Task: give the experimental result for CuAgSe (β, pseudo-tetragonal, approximate value, 298 K).
Answer: electron mobility 2500 cm²/(V s)

Task: give the experimental result for Bi12SiO20 (trap-limited, photoexcited, dc field 12 kV/cm, drift, 298 K).
Answer: electron mobility 0.014 cm²/(V s)

Task: give the experimental result for Si (2e+18 carriers per cm³, n-type, Sb-doped).
Answer: electron mobility 235 cm²/(V s)

Task: give the experimental result for C (Fd-3m, film, (111) face, diamond, P-doped, n-type CVD film, Hall).
Answer: electron mobility 23 cm²/(V s)

Task: give the experimental result for AlSb (F-43m, 5e+16 carriers per cm³, zincblende, n-type, Te-doped, 195 K).
Answer: electron mobility 385 cm²/(V s)

Task: give the experimental result for Cd0.9Zn0.1Te0.97Se0.03 (F-43m, zincblende, vertical gradient freeze grown, drift).
Answer: electron mobility 964 cm²/(V s)

Task: give the experimental result for GaN.
Answer: electron mobility 1150 cm²/(V s)

Task: give the experimental result for Ge (lattice mobility, 300 K).
Answer: electron mobility 3900 cm²/(V s)

Task: give the experimental result for ZnO (film, undoped, on MgZnO buffer layer, 100 K).
Answer: electron mobility 5000 cm²/(V s)

Task: give the experimental result for Si (low doping limit, 298 K).
Answer: electron mobility 1450 cm²/(V s)

Q: What electron mobility has been measured for ZnO (film, 5e+17 carriers per cm³, nominally undoped, one-step PLD on c-sapphire, in the basal plane, Hall, 300 K)?
A: 30 cm²/(V s).

Task: give the experimental result for GaAs (film, 2.7e+15 carriers per cm³, undoped n-type LPE layer, Hall, 300 K).
Answer: electron mobility 6710 cm²/(V s)

Q: What electron mobility has been measured for Mg2Ge (lightly doped, 300 K)?
A: 530 cm²/(V s).

Q: What electron mobility has been measured for GaP (F-43m, 1e+18 carriers per cm³, zincblende)?
A: 100 cm²/(V s).

Q: What electron mobility has been measured for Cd2SnO4 (film, 5e+20 carriers per cm³, sputtered, Hall)?
A: 22 cm²/(V s).

Task: give the experimental result for Cd0.18Hg0.82Te (film, 6.7e+16 carriers per cm³, n-type, as-grown by MBE at 160 C, lower Hg flux, Hall, 300 K).
Answer: electron mobility 2800 cm²/(V s)

Task: give the experimental result for Gd0.38Y0.62N (film, 2.1e+21 carriers per cm³, deposited at 650 C, Hall, 298 K).
Answer: electron mobility 0.33 cm²/(V s)

Q: What electron mobility has been measured for Ga0.5In0.5Sb (polycrystal, 5.7e+18 carriers per cm³, Te-doped, 300 K)?
A: 3310 cm²/(V s).

Task: give the experimental result for ZnO (film, 3.4e+19 carriers per cm³, 2 mol% F doped, polycrystalline spray-deposited film, Hall, 298 K).
Answer: electron mobility 2.79 cm²/(V s)

Q: What electron mobility has been measured for CdTe (298 K)?
A: 1000 cm²/(V s).

Task: give the experimental result for HgSe (F-43m, sphalerite, 298 K).
Answer: electron mobility 20000 cm²/(V s)

Task: give the experimental result for GaAs (film, 1e+14 carriers per cm³, n-type epitaxial film, MOVPE on GaAs, Hall, 77 K).
Answer: electron mobility 147000 cm²/(V s)

Q: What electron mobility has been measured for C (Fd-3m, film, diamond, n-type, P-doped 7-9e18 cm-3, CVD film, approximate, Hall, 298 K)?
A: 80 cm²/(V s).

Q: What electron mobility has been measured for Ba7.79Ga14.81Si31.40 (clathrate, n-type, degenerate, Hall, 298 K)?
A: 10 cm²/(V s).